Values from experiment

CoBr2 (for Co) by measurement -> effective paramagnetic moment 5.24 μB
UBe13 (Curie-Weiss fit above 150 K, for U) by measurement -> effective paramagnetic moment 3.08 μB